Reported measurements

Experiment gives (Mg0.93Fe0.07)2SiO4 (olivine) a longitudinal speed of sound of 8.42 km/s.

Experiment gives ZnS (cubic, along [100], 300 K) a longitudinal speed of sound of 4.9 km/s.